[measured] Pb (298 K): elastic constant C11 = 47.7 GPa
[measured] Al (Fm-3m, fcc): elastic constant C11 = 114.3 GPa
[measured] Li2SO4(H2O) (monoclinic, 298 K): elastic constant C11 = 52.5 GPa
[measured] Pd (adiabatic, 298 K): elastic constant C11 = 227 GPa
[measured] Pb0.9895Tl0.0105 (296 K): elastic constant C11 = 49.4 GPa
[measured] KI (Fm-3m, NaCl type): elastic constant C11 = 27 GPa
[measured] Zn (hexagonal): elastic constant C11 = 164 GPa
[measured] SiO2 (quartz (trigonal), 298 K): elastic constant C11 = 86.8 GPa
[measured] Pb (fcc, 298 K): elastic constant C11 = 46.6 GPa
[measured] RbCl (210 K): elastic constant C11 = 39.33 GPa
[measured] Si3N4 (amorphous, film, isotropic PECVD film, 250 nm thick, density 2.6 g/cm3): elastic constant C11 = 169 GPa
[measured] (Fe0.76Mg0.21Ca0.03)3Al2Si3O12 (garnet): elastic constant C11 = 306.2 GPa
[measured] K (Im-3m, bcc): elastic constant C11 = 3.715 GPa
[measured] PbS (Fm-3m, galena, 298 K): elastic constant C11 = 124 GPa
[measured] Gd2(MoO4)3 (orthorhombic, point group mm2): elastic constant C11 = 55 GPa
[measured] Fe0.92O (Fm-3m, wüstite, 298 K): elastic constant C11 = 245.7 GPa
[measured] Si: elastic constant C11 = 164 GPa
[measured] KNbO3: elastic constant C11 = 226 GPa
[measured] Zn: elastic constant C11 = 163 GPa
[measured] K2Pt(CN)4Br0.3(H2O)3 (zero sound, protonated, tetragonal, 290 K): elastic constant C11 = 36 GPa
[measured] Au: elastic constant C11 = 202 GPa
[measured] Zn (hcp): elastic constant C11 = 165 GPa
[measured] MgAl2O4 (Fd-3m, spinel, natural crystal, adiabatic, before heat treatment, 999 K): elastic constant C11 = 265.9 GPa
[measured] Ba2NaNb5O15: elastic constant C11 = 239 GPa
[measured] PbTe (302 K): elastic constant C11 = 107.2 GPa
[measured] Ni (adiabatic, 0 K): elastic constant C11 = 261.2 GPa
[measured] LiBr (Fm-3m, rocksalt): elastic constant C11 = 39.4 GPa
[measured] PbSe (300 K): elastic constant C11 = 124 GPa
[measured] NH4H2AsO4: elastic constant C11 = 67.5 GPa
[measured] FeS2 (pyrite, 298 K): elastic constant C11 = 361 GPa
[measured] Cr (adiabatic, 298 K): elastic constant C11 = 350 GPa
[measured] Fe (cubic): elastic constant C11 = 233.1 GPa